Experimental results

| compound | density [g/cm³], lab-measured |
|---|---|
| ZrC (theoretical (full) density) | 6.7 |
| Mg3(OH)F(SO4)(B(OH)4)2 (sulfoborite) | 2.4 |
| MnO2 (given as specific gravity) | 5.03 |
| Pb2Cu(AsO4)(MoO4)(OH) (P21/c, molybdofornacite, calculated from X-ray cell) | 6.57 |
| CaAl2Si2O8 (anorthite) | 2.8 |
| Si3N4 (ceramic, α, hot pressed) | 3.2 |
| Al2(PO4)F2(OH)(H2O)7 (fluellite, orthorhombic) | 2.18 |
| Na16(Si4O6(OH)5)2(Si8O15(OH)6)(OH)10(H2O)28 (C2, revdite) | 1.94 |
| MgO (ceramic, bulk density of ceramic product) | 3.58 |
| Ca(ClO4)2(H2O)6 | 1.97 |
| Ba14InP11 (tetragonal, from X-ray cell) | 4.711 |
| Am (hcp (α), 293 K) | 13.67 |
| KFe2S3 (Cmcm, rasvumite, calculated from cell) | 3.029 |
| Sb (R-3m) | 6.684 |
| Ca3Al2(SiO4)3 (grossular garnet, 600 K) | 3.571 |
| Zn3B4O9 (amorphous, 298 K) | 3.64 |